NaMnCl3 (incongruent) by measurement -> melting point 428 °C
Na2S4 by measurement -> melting point 290 °C
HfCl4 (above the sublimation point of 317 C) by measurement -> melting point 432 °C
Pb3SO6 (congruent) by measurement -> melting point 932 °C
Bi2Te3 (tellurobismuthite) by measurement -> melting point 588.5 °C
TmBa2Cu3O7 (incongruent (peritectic decomposition), in air, oxygen content nominal) by measurement -> melting point 960 °C
PbTiO3 (congruent) by measurement -> melting point 1300 °C
N2H5ClO4 (solid) by measurement -> melting point 137 °C